composition, source, heat capacity [J/(mol K)]
"CaMg(CO3)2 (dolomite, 298 K)", lab-measured, 158
"PbO2 (P42/mnm, plattnerite, 298.15 K)", lab-measured, 61
"MgAl2O4 (Fd-3m, ceramic, spinel)", lab-measured, 114
Fe (Armco iron), lab-measured, 25
"BeO (P63mc, wurtzite)", lab-measured, 25
Rb (291 K), lab-measured, 29
"Ce (γ, fcc, 298 K)", lab-measured, 27
"SiC (β, 298 K)", lab-measured, 30
Sn, lab-measured, 28
"Ca3(PO4)2 (β, 298.15 K)", lab-measured, 228
NaCNO (298 K), lab-measured, 87
"Ta (bcc, 298 K)", lab-measured, 26
"Al6Si2O13 (mullite, 298 K)", lab-measured, 326
"UO2 (Fm-3m, fluorite)", lab-measured, 63
MnO (298 K), lab-measured, 45
NaCl (298 K), lab-measured, 50